Values from experiment

When Na2SeO4 (for Se-O) is measured, the bond length is 1.65 Å.
Researchers measured Tl2Mo6Te6 (hexagonal chain compound, mean of two in-plane distances, spread 0.05 A, for Mo-Te) and found that its bond length is 2.78 Å.
Researchers measured CaCu3Mn4O12 (Im-3, distorted perovskite, NaMn7O12 type, four nearest square-planar neighbours, for Cu-O) and found that its bond length is 1.942 Å.
Researchers measured Co (for Co-Co) and found that its bond length is 2.52 Å.
When As2Te3 (3 short bonds, for As-Te) is measured, the bond length is 2.708 Å.
When YBa2Cu3O7 (orthorhombic, chain Cu1 to O1, along chain, for Cu-O) is measured, the bond length is 1.94 Å.
When I (orthorhombic, for I-I, 298 K) is measured, the bond length is 2.69 Å.
When S (R-3, rhombohedral S6 (cyclo-S6), for S-S, 183 K) is measured, the bond length is 2.068 Å.
Researchers measured CuPb2(OH)(CrO4)(PO4) (vauquelinite, mean over CrO4 tetrahedron, for Cr-O) and found that its bond length is 1.62 Å.
When FeSi (P213, for Fe-Si) is measured, the bond length is 2.288 Å.
Researchers measured DyMn2O5 (Pbam, Mn3+ site, square pyramid, two basal bonds, for Mn-O) and found that its bond length is 1.926 Å.
When Lu (P63/mmc, hcp, for Lu-Lu, 298 K) is measured, the bond length is 3.453 Å.
When Re (P63/mmc, hcp, average over the 12 near neighbours, for Re-Re) is measured, the bond length is 2.74 Å.
When Cs2Hg3Se4 (Ibam, high-pressure phase, Ibam, tetrahedral Hg1 site, for Hg-Se) is measured, the bond length is 2.67 Å.
Researchers measured LaN (Fm-3m, NaCl type (B1), for La-N) and found that its bond length is 2.648 Å.
When Tl2Ba2CuO5.996 (Tl-2201, tetragonal, sample with Tc 73 K, for Ba-O) is measured, the bond length is 2.729 Å.
When EuSi2 (I41/amd, α-ThSi2 type, high-pressure high-temperature synthesised form, for Si-Si) is measured, the bond length is 2.35 Å.
When HgO (cinnabar type, shortest of three distinct Hg-X distances, for Hg-O) is measured, the bond length is 2.03 Å.
When PbTiO3 (tetragonal perovskite, shortest of the Ti-O distances, for Ti-O) is measured, the bond length is 1.78 Å.
When SmOF (fluorite, metal-anion distance, O and F not distinguished, for Sm-(O,F)) is measured, the bond length is 2.39 Å.
Researchers measured Ti (for Ti-Ti) and found that its bond length is 2.9 Å.
When CaFeSi2O6 (C2/c, hedenbergite, C-centered clinopyroxene, mean of 6, M1 site, for Fe-O) is measured, the bond length is 2.131 Å.
When NaPb3 (for Pb-Pb) is measured, the bond length is 3.446 Å.
When Zr70Ni10Au20 (amorphous, for Zr-Au) is measured, the bond length is 2.88 Å.